compound, source, bond length [Å]
"TiO2 (Pbca, brookite, Ti-O(Ic) bond, for Ti-O, 898 K)", lab-measured, 2.005